Rb2Sn3S7(H2O)2 (orthorhombic, calculated from X-ray cell) | measured | density 3.19 g/cm³
PbFe2(VO4)2(OH)2 (P-1, mounanaite, measured specific gravity) | measured | density 4.85 g/cm³
TiTe2 (P-3m1) | measured | density 6.28 g/cm³
U (293 K) | measured | density 18.95 g/cm³
MnV2O4 (Fd-3m, cubic spinel) | measured | density 4.76 g/cm³
W (initial density of shock-compression samples) | measured | density 19.22 g/cm³
Mg(OH)2 (brucite, printed as relative density) | measured | density 2.4 g/cm³
Mg2SiO4 (Pnma, forsterite, specific gravity) | measured | density 3.22 g/cm³
Na2BeF4 (γ (orthorhombic)) | measured | density 2.48 g/cm³
N2 (solid) | measured | density 0.96 g/cm³
Hg2(NO3)2(H2O)2 (298 K) | measured | density 4.8 g/cm³
Ca2SiO4 (α'H, high-temperature polymorph) | measured | density 3.127 g/cm³